Experimental results

## RbH2AsO4 (at 1000 nm, tetragonal, along c)
Experimental results
refractive index: 1.5121